formula	refractive index (experimental)
LiAlFPO4 (at 589 nm, amblygonite, middle principal value)	1.6
SiC (at 1030 nm)	2.58
Fe(OH)3 (at 589 nm, greatest principal value)	1.94
Mn2Cl(OH)3 (Pnma, kempite, orange filter, least principal value)	1.684
NaAl(SO4)2(H2O)12 (Pa-3, at 431 nm, soda alum)	1.448
Na2(UO2)2(AsO4)2(H2O)8 (at 589 nm, along c)	1.586
CsLa(SO4)2(H2O)4 (P21/c, at 435 nm, greatest principal value)	1.56
LuF3 (film, at 400 nm)	1.51
KCl (at 10600 nm)	1.455
MnSiF6(H2O)6 (at 656 nm, along c)	1.3721
NaNO2 (at 589 nm, orthorhombic, greatest principal value)	1.6547
Si (amorphous, film, at 1000 nm, hydrogenated a-Si:H, about 14% H, plasma deposited at 13.56 MHz)	3.7
Ca2H2Si2O7(H2O) (at 589 nm, suolunite, middle principal value)	1.62
Na2Mg(SO4)2(H2O)4 (at 589 nm, astrakhanite, least principal value)	1.483
NH4HF2 (at 589 nm, solid)	1.39
KMg3(AlSi3O10)(OH)2 (phlogopite, natural mica)	1.6
SiO2 (at 589 nm, β-quartz, along c)	1.5405
PbFCl (at 589 nm, in the basal plane)	2.145
AgGaSe2 (I-42d, at 725 nm, along c)	2.8932
CaAl2Si2O8 (P63/mcm, at 589 nm, hexagonal, in the basal plane)	1.585
PbSe (Fm-3m, rock-salt, near infrared)	4.85
SiC (at 632.8 nm, hexagonal, along c, 298 K)	2.6794
CaSi4Al2O12(H2O)4 (Cm, at 589 nm, laumontite, least principal value)	1.51
SiC (at 435.8 nm, uniaxial polytype, not named, in the basal plane)	2.7305